Researchers measured TiO2 (in air, for Ti, along a) and found that its diffusion prefactor D0 is 0.0024 cm²/s.
Researchers measured InSb (for Ge, 600 to 770 K) and found that its diffusion prefactor D0 is 5e-06 cm²/s.